Laboratory data

- Zn0.9Co0.1O (film, Zn 2p1/2, nominal composition, sputtered at 120 W, C 1s at 285 eV, for Zn): core-level binding energy (measured) 1045 eV
- RuO2 (3p3/2, for Ru): core-level binding energy (measured) 462.2 eV